Values from experiment

compound & method & effective paramagnetic moment [μB] \\
\hline
Pd80Si20 (amorphous, dilute Co impurity in the host alloy, for Co) & experiment & 4.4 \\
Tb (metal, paramagnetic state, for Tb) & experiment & 9.8 \\
MnTe2 (Pa-3, pyrite, for Mn) & experiment & 5.7 \\
Cs2OsCl6 (low-spin, for Os, 300 K) & experiment & 1.7 \\
TlFeI3 (Pnma, orthorhombic, for Fe) & experiment & 6.7 \\
OsI2 (amorphous, at room temperature, not Curie-Weiss fit, for Os, 298 K) & experiment & 0.6 \\
Tm (for Tm, in the basal plane) & experiment & 7.6 \\
Ce3PtIn11 (P4/mmm, same for both field directions, B = 1 T, for Ce) & experiment & 2.6 \\
HoBa2Cu3O6.71 (orthorhombic, as grown in O2, for Ho) & experiment & 10 \\
Rh1.2Ni0.8MnSn (Fm-3m, L2_1 Heusler, for Mn) & experiment & 4.9 \\
Ce(Ni0.935Pd0.065)2Ge2 (tetragonal, Curie-Weiss fit, for Ce, 150 to 300 K) & experiment & 2.8 \\
SrCoO3 (perovskite, for Co) & experiment & 3.4 \\
FeCl2 (for Fe) & experiment & 5.4 \\
Cs3CoCl5 (for Co) & experiment & 4.6 \\
K2BaCo(NO2)6 (for Co, 300 K) & experiment & 1.9 \\
CeOs2Si2 (for Ce) & experiment & 1.5 \\
Pt (Curie-Weiss fit with very large negative Weiss temperature, for Pt, 290 to 720 K) & experiment & 1.6 \\
TaF3 (ReO3 type, for Ta) & experiment & 1.4 \\
Dy0.4Er0.6Al2 (average per rare-earth atom) & experiment & 10 \\
Nd0.87Co4Sb9.94Ge2.28 (polycrystal, filled skutterudite, modified Curie-Weiss fit, 4-300 K, for Nd) & experiment & 3.1 \\
TbPd2Si2 (for Tb) & experiment & 9.8 \\
K2OsF6 (for Os, 300 K) & experiment & 1.3 \\
Ni0.5Mg0.5Al2O4 (Fd-3m, powder, spinel, quenched from 1273 K, for Ni) & experiment & 3.2 \\
Ce (for Ce) & experiment & 2.3 \\
K2RuBr6 (for Ru, 297 K) & experiment & 2.8 \\
CrSe (for Cr) & experiment & 4.6 \\
Cs2TbO3 (Cs2PbO3 type, for Tb) & experiment & 7.3 \\
MoSCl3 (for Mo) & experiment & 0.75 \\
CoGa1.5Rh0.5O4 (Fd-3m, spinel, quenched from 1273 K, for Co) & experiment & 4.8 \\
UO2Br (for U) & experiment & 1.8 \\
Ni0.95S (P63/mmc, powder, NiAs type, dilute Fe impurities (0.1-2%) substituted for Ni, excess susceptibility per Fe, for Fe, 4.2 to 70 K) & experiment & 1.2 \\
Gd (powder, from Curie-Weiss region at higher temperatures, for Gd) & experiment & 7.8 \\